Laboratory data

La0.7Ba0.3MnO3 (R-3c, polycrystal, rhombohedral perovskite) was studied experimentally, and its unit cell equals a = 5.54 Å, c = 13.5 Å.
As measured, Al0.4Ba3.6Fe2S7.4 (triclinic P cell) is found to have a unit cell of a = 8.99 Å, b = 6.78 Å, c = 12.87 Å.
Gd (Im-3m, β, bcc, above 1235 C) was studied experimentally, and its unit cell equals a = 4.06 Å.
As measured, K2Pt(SCN)6 is found to have a unit cell of a = 6.74 Å, c = 10.28 Å.
PbAl2(CO3)2(OH)4(H2O) (dundasite) was studied experimentally, and its unit cell equals a = 9.05 Å.
(CaO)3(Al2O3)(CaHBO3)(H2O)11.5 (monoclinic 2M polytype) was studied experimentally, and its unit cell equals a = 10.01 Å, c = 16.84 Å.
Ca0.9Sr0.1F2 (298 K) was studied experimentally, and its unit cell equals a = 5.49 Å.
Na3HP2O6(H2O)9 was studied experimentally, and its unit cell equals a = 26.96 Å, b = 6 Å, c = 9.26 Å.
Mg(NH4)2(PO3OH)2(H2O)4 (schertelite) was studied experimentally, and its unit cell equals a = 11.49 Å, b = 23.66 Å, c = 8.62 Å.
MnCl2(H2O)4 (α, P21/n setting, 298 K) was studied experimentally, and its unit cell equals c = 6.15 Å.
Si3N4 (β (hP14)) was studied experimentally, and its unit cell equals a = 7.61 Å, c = 2.91 Å.
As measured, LiI(H2O)3 (similar to LiClO4.3H2O type) is found to have a unit cell of a = 7.45 Å, c = 5.45 Å.
As measured, HgTm (Pm-3m, CsCl type, 298 K) is found to have a unit cell of a = 3.63 Å.
As measured, EuPo (Fm-3m, NaCl type, 298 K) is found to have a unit cell of a = 6.72 Å.
As measured, CrO3 (orthorhombic) is found to have a unit cell of c = 4.8 Å.
Na4Sn4(NH3)13 (P63/m) was studied experimentally, and its unit cell equals a = 10.56 Å, c = 29.64 Å.